Reported measurements

In the laboratory, LiTaO3 (amorphous, glass, for Li, 298 to 573 K) shows an activation energy of ionic conduction of 0.38 eV.
In the laboratory, Gd0.1Ce0.9O1.95 (Fm-3m, ceramic, fluorite, high-temperature range, for O) shows an activation energy of ionic conduction of 0.64 eV.
According to lab measurements, TlCl (from fit of sigma times T, 473 to 623 K) has an activation energy of ionic conduction of 0.75 eV.
According to lab measurements, CsI (573 to 823 K) has an activation energy of ionic conduction of 1.37 eV.